Measured properties

composition, source, Curie-Weiss temperature [K]
PrNi2Sn2, lab-measured, 0
"YbMnO3 (orthorhombic, sample from wet-chemical hexagonal precursor)", lab-measured, -83
CaLaBaCu2.97Fe0.03O7 (Curie-Weiss fit 80-300 K with constant term), lab-measured, 13.4
"Bi1.6Cr0.8Nb1.6O7 (Fd-3m, pyrochlore, Curie-Weiss fit above 150 K; oxygen content 7-δ)", lab-measured, -153.6
Gd5Si1.01Ge2.99 (monoclinic), lab-measured, 133.9
ZnCu3(OH)6Cl2, lab-measured, -241
Pb0.978Mn0.022Te (Curie-Weiss fit with diamagnetic host term), lab-measured, -1.2
"UGa2 (P6/mmm, AlB2 type, along c)", lab-measured, -148
CuSO4(H2O)5 (along parallel to tetragonal axis of Cu octahedron), lab-measured, -4.5
Fe0.03Cr0.97 (modified Curie-Weiss fit above Neel temperature), lab-measured, -16.9
CeCu4Al, lab-measured, -25
LaCo0.9Mg0.1O3, lab-measured, -134
"EuS0.988Cl0.012 (Fm-3m, rock-salt)", lab-measured, 58
GdCo3B2, lab-measured, 59
Ho2(SO4)3(H2O)8 (Curie-Weiss fit 84.5-284.5 K), lab-measured, -7.1
NiCl2, lab-measured, 77.6
"Cd0.2Co1.05Ti0.25Fe1.5O4 (Fd-3m, spinel)", lab-measured, 670
Sc2CoIr5B2, lab-measured, 146
Mn7Ga6 (1043 to 1133 K), lab-measured, -480
CaFeF5 (powder), lab-measured, -202
CsCrCl3(H2O)2, lab-measured, -24
"CeRh2Ge2 (I4/mmm, ThCr2Si2 type)", lab-measured, -25
"MnI2 (field 11.79 kOe along [001], fit above about 15 K, along c)", lab-measured, -8
Pd (450 to 1000 K), lab-measured, -228